Reported measurements

composition, source, static permittivity
"TiO2 (tetragonal, at 23 GHz, in the basal plane, 298 K)", experimental, 88
"Yb2BaZnO5 (ceramic, at microwave frequency)", experimental, 12.3